compound	hole mass (experimental) [m_e]
GaP (F-43m, zincblende, parallel to [111], light holes, 1.6 K)	0.17
InP (heavy holes, 298 K)	0.55
HgTe (along [111], 4.2 K)	0.445
GaAs (split-off, 4 K)	0.15
InSb (F-43m, zincblende, light holes)	0.0158
ZnS (P63mc, wurtzite, in the basal plane, 298 K)	0.49
GaAs (split-off, 298 K)	0.14
Sn (α)	0.26